Values from experiment

compound	transverse speed of sound (experimental) [km/s]
Na0.42Ca0.58Al1.58Si2.42O8 (plagioclase, displacement along [010], along [001])	2.83
SiO2 (quartz, slow transverse mode T2, along 45 deg to x and y axes, 298 K)	3.57
NaClO3 (cubic, polarised along [1-10], along [110], 298 K)	2.68
SrO (Hill average of single-crystal elastic constants, 240 K)	3.49
Mg60Cu25Gd15 (amorphous)	2.171
Pb5(SiO4)(VO4)2 (hexagonal, Hill average from measured single-crystal stiffnesses, 298 K)	1.826
NiF2 (P42/mnm, rutile, isotropic Hill average from single-crystal elastic constants, 300 K)	3.088
Sr(NO3)2 (along [100], 293 K)	2.21